Values from experiment

As measured, ZnO (at 800 nm, in the basal plane) is found to have a refractive index of 2. As measured, TeO2 (amorphous, film, at 1550 nm, as-deposited, reactively sputtered, O/Te = 2.0) is found to have a refractive index of 2.1. As measured, CsI (at 5000 nm) is found to have a refractive index of 1.7. SiO2 (amorphous, film, encapsulant film on GaAs) was studied experimentally, and its refractive index equals 1.5. As measured, Y2(SO4)3(H2O)8 (at 589 nm, middle principal value) is found to have a refractive index of 1.5. SiO2 (powder, at 589 nm, cristobalite, average over orientations) was studied experimentally, and its refractive index equals 1.5. InP (at 619.9 nm) was studied experimentally, and its refractive index equals 3.5. Na4ClSi3Al3O12 (at 671 nm, sodalite, natural sample, Li line) was studied experimentally, and its refractive index equals 1.5. As measured, Te (at 10600 nm, interpolated between measured wavelengths, along c) is found to have a refractive index of 6.2. As measured, CaTh(PO4)2 (P21/c, at 589 nm, lingaitukuang (brabantite), monazite type, natural mineral with minor rare earths, U and Si, middle principal value) is found to have a refractive index of 1.7. SrCO3 (Pnma, at 589 nm, strontianite, middle principal value) was studied experimentally, and its refractive index equals 1.7. Na2Mg(CO3)2 (R-3, at 589 nm, eitelite, in the basal plane) was studied experimentally, and its refractive index equals 1.6. As measured, TiO2 (P42/mnm, at 589 nm, rutile, higher of two principal indices) is found to have a refractive index of 2.9. Ag3SbS3 (at 589 nm, pyrargyrite, least principal value) was studied experimentally, and its refractive index equals 2.9. As measured, Na0.2Ca0.8Al1.8Si2.2O8 (P-1, at 589 nm, bytownite, least principal value) is found to have a refractive index of 1.6. Bi12SiO20 (cubic) was studied experimentally, and its refractive index equals 2.5. As measured, S (Fddd, at 589 nm, alpha orthorhombic, least principal value, 298 K) is found to have a refractive index of 2. LaF3 (long-wavelength electronic limit n_inf, extrapolated, in the basal plane) was studied experimentally, and its refractive index equals 1.6. As measured, Ca2Mg11(CO3)9(HCO3)4(OH)4(H2O)6 (R32, at 589 nm, sergeevite, average index of fine-grained aggregate) is found to have a refractive index of 1.6. Y3Al5O12 (Nd-doped) was studied experimentally, and its refractive index equals 1.8. As measured, Ge (Fd-3m, at 1500 nm, diamond, 300 K) is found to have a refractive index of 4.3. As measured, NaAlSiO4 (at 589 nm, nepheline, along c) is found to have a refractive index of 1.5. ZnS (F-43m, zincblende, wavelengths above 2 um) was studied experimentally, and its refractive index equals 2.3. (ZrO2)0.89(Y2O3)0.11 (at 589 nm) was studied experimentally, and its refractive index equals 2.2. SiO2 (amorphous, film, at 546 nm, electron-gun evaporated, densified in N2 at 985 C) was studied experimentally, and its refractive index equals 1.5. As measured, Ca6Si6O17(OH)2 (at 589 nm, xonotlite, greatest principal value) is found to have a refractive index of 1.6. NaCa2Mg4AlSi6Al2O22(OH)2 (at 589 nm, hastingsite, middle principal value) was studied experimentally, and its refractive index equals 1.6. As measured, ZrSiO4 (at 589 nm, zircon, natural, 1.61 wt% HfO2, along c) is found to have a refractive index of 1.9. As2O3 (isotropic (cubic)) was studied experimentally, and its refractive index equals 1.8. LiI (at 470 nm, Eu-activated) was studied experimentally, and its refractive index equals 2. As measured, Na0.2Ca0.8Al1.8Si2.2O8 (at 589 nm, plagioclase (bytownite), middle principal value) is found to have a refractive index of 1.6. As measured, Y3Al5O12 (Ia-3d, at 1380 nm, garnet, lightly Cr4+-doped) is found to have a refractive index of 1.8.